Measured properties

By experiment, one obtains for Rh0.883Pt0.117 (HV 5) a Vickers hardness of 165 kgf/mm².

By experiment, one obtains for TiC a Vickers hardness of 2300 kgf/mm².

Measurements on C (diamond, synthetic diamond) yield a Vickers hardness of 7000 kgf/mm².

By experiment, one obtains for Ti0.846V0.102Al0.052 (α'' martensite, quenched from beta field, composition converted from nominal wt%) a Vickers hardness of 275 kgf/mm².

Measurements on HfB2 (microhardness, load-dependent, approximate guide value) yield a Vickers hardness of 2900 kgf/mm².

Measurements on Nb yield a Vickers hardness of 175 kgf/mm².

Measurements on Pd (fcc, annealed) yield a Vickers hardness of 40 kgf/mm².

By experiment, one obtains for WC (hexagonal WC type, 298 K) a Vickers hardness of 1630 kgf/mm².

By experiment, one obtains for Al2O3 (ceramic, >99% Al2O3, 2.5 kgf load) a Vickers hardness of 1450 kgf/mm².

By experiment, one obtains for Fe3Mo3C (298 K) a Vickers hardness of 1350 kgf/mm².

Measurements on PtCo (cold-worked 90%, then ordered by annealing at 700-800 C) yield a Vickers hardness of 310 kgf/mm².

By experiment, one obtains for W (polycrystal, sintered, 99.5% purity, 30 kg load) a Vickers hardness of 420 kgf/mm².

Measurements on Mo (77 K) yield a Vickers hardness of 391 kgf/mm².

Measurements on Ru (polycrystal, wrought and annealed at 1500 C, 99.9% pure) yield a Vickers hardness of 350 kgf/mm².

Measurements on CrN yield a Vickers hardness of 1800 kgf/mm².

Measurements on HfN (cubic) yield a Vickers hardness of 1640 kgf/mm².

By experiment, one obtains for USn3 a Vickers hardness of 124 kgf/mm².

Measurements on Nb (Im-3m, bcc, 673 K) yield a Vickers hardness of 130 kgf/mm².

By experiment, one obtains for Ti (polycrystal, commercially pure, as made by laser powder deposition) a Vickers hardness of 260 kgf/mm².

Measurements on Pd8As3 (P-3, stillwaterite, 50 g load) yield a Vickers hardness of 384 kgf/mm².

Measurements on SiO2 (quartz, microhardness) yield a Vickers hardness of 1250 kgf/mm².

Measurements on Ni79.5Mo2.5Fe18 (Mo-Permalloy, nominal composition from wt%) yield a Vickers hardness of 130 kgf/mm².

By experiment, one obtains for NbN (fcc metal lattice, microhardness) a Vickers hardness of 1400 kgf/mm².

Measurements on TiC (microhardness) yield a Vickers hardness of 3200 kgf/mm².